## C ((111) face, diamond, liquid metal, natural face, roughness Ra 0.010-0.013 um, with Ge, 1373 K)
Lab-measured results
work of adhesion: 0.21 J/m²

## B4C (liquid metal, with Si, 1703 K)
Lab-measured results
work of adhesion: 1.6 J/m²

## Al2O3 (liquid metal, with Si, 1723 K)
Lab-measured results
work of adhesion: 0.88 J/m²

## BN (F-43m, polycrystal, cubic, liquid metal, high pressure high temperature contact, from solidified droplets, with Ni)
Lab-measured results
work of adhesion: 0.47 J/m²

## Be2C (ceramic, liquid Si, hydrogen atmosphere, with Si, 1723 K)
Lab-measured results
work of adhesion: 1.2 J/m²

## SiC (ceramic, liquid metal with 0.1 at% Si, reaction-bonded SiC, with Sn, 1373 K)
Lab-measured results
work of adhesion: 0.16 J/m²

## Al2O3 (liquid metal with 2 at% Ti, Ti2O3 interlayer forms, with Au0.98Ti0.02, 1423 K)
Lab-measured results
work of adhesion: 1.1 J/m²

## Al2O3 (liquid metal, with Al, 1150 K)
Lab-measured results
work of adhesion: 0.95 J/m²